Reported measurements

[measured] GaInO3 (C2/m, polycrystal, β-Ga2O3 type, electron-doped samples): optical gap = 3.3 eV
[measured] In2O3 (film, direct allowed, 74.3 nm thick, O2 pressure 9E-5 mbar, annealed at 300 C, Tauc plot): optical gap = 3.65 eV
[measured] ZnS (undoped): optical gap = 3.4 eV
[measured] V2O5 (fundamental absorption edge, E parallel to b, polarized optical absorption, along b): optical gap = 2.22 eV
[measured] Bi2Se3 (film, as-grown SILAR film): optical gap = 0.38 eV
[measured] In2O3 (film, 2.3e+20 carriers per cm³, Sn-doped, Sn/In 0.023): optical gap = 3.46 eV
[measured] In2O3 (film, direct, Zn-doped, 4 at.% Zn/In in solution, Tauc plot): optical gap = 3.45 eV
[measured] WSe2 (two-dimensional (atomically thin) crystal, not bulk): optical gap = 1.75 eV
[measured] ZnO (P63mc, film, wurtzite, direct, doped 5 at.% Co, sputtered at 150 C, optical absorption): optical gap = 3.28 eV
[measured] Mg0.38Zn0.62O (film, hexagonal, Tauc plot, direct, on quartz, optical transmission absorption edge): optical gap = 4.1 eV
[measured] CuInSe2 (300 K): optical gap = 1.0 eV
[measured] Ga2O3 (β, absorption edge, E parallel to b, polarised optical transmission, along b, 298 K): optical gap = 4.7 eV
[measured] AgGaGe5Se12 (300 K): optical gap = 2.23 eV
[measured] Al2O3 (film, main absorption edge, anodized film): optical gap = 6.8 eV
[measured] Sn0.87Sb0.13O2 (film, nominal 13 mol% Sb doping): optical gap = 4.33 eV
[measured] InN (film, 2e+20 carriers per cm³, hexagonal, direct transition assumed, heavily n-type, weak absorption tail, optical absorption): optical gap = 1.46 eV